Experimental results

According to lab measurements, ZnTiO3 (approximate value, photocatalyst powder) has a band gap of 3.8 eV.
According to lab measurements, MnTe (F-43m, film, zincblende, approximate, metastable MBE epilayer, 4 K) has a band gap of 3.2 eV.
In the laboratory, NiO (dip-coated, fired at 400 C) shows a band gap of 3.55 eV.
In the laboratory, HgIn2Te4 (indirect) shows a band gap of 0.9 eV.